{"formula": "(NaAlSiO4)3CaCO3H2O (at 589 nm, cancrinite, natural, 2.74 wt% K2O, along c)", "source": "experimental", "refractive index": 1.503}
{"formula": "Ho3Al5O12 (Ia-3d, at 589 nm, garnet)", "source": "experimental", "refractive index": 1.858}
{"formula": "SiC (F-43m, at 633 nm, 3C, 300 K)", "source": "experimental", "refractive index": 2.639}
{"formula": "NH4NO3 (at 589 nm, orthorhombic, greatest principal value)", "source": "experimental", "refractive index": 1.637}
{"formula": "SiO2 (at 100000 nm, quartz, in the basal plane)", "source": "experimental", "refractive index": 2.132}
{"formula": "AsS (at 671 nm, realgar, lithium light, greatest principal value)", "source": "experimental", "refractive index": 2.61}
{"formula": "Ge (mean value)", "source": "experimental", "refractive index": 4}
{"formula": "CdTe (at 488 nm, 298 K)", "source": "experimental", "refractive index": 3.1}
{"formula": "LaB3O6 (at 589 nm, monoclinic, least principal value)", "source": "experimental", "refractive index": 1.662}
{"formula": "SrCO3 (at 589 nm, strontianite, natural, 0.3 wt% BaO, 0.15 wt% CaO, least principal value)", "source": "experimental", "refractive index": 1.522}
{"formula": "Na3PO4(H2O)6 (at 589 nm, middle principal value)", "source": "experimental", "refractive index": 1.473}
{"formula": "InSb (at 207 nm, 300 K)", "source": "experimental", "refractive index": 1.23}
{"formula": "CuBr (at 532 nm, cubic)", "source": "experimental", "refractive index": 2.164}
{"formula": "ZnTe (at 1240 nm, 298 K)", "source": "experimental", "refractive index": 2.76}
{"formula": "Ca2SiO4 (at 589 nm, β, least principal value)", "source": "experimental", "refractive index": 1.707}
{"formula": "FeCO3 (R-3c, at 535 nm, siderite, natural crystal, about 1% MnO, in the basal plane)", "source": "experimental", "refractive index": 1.8804}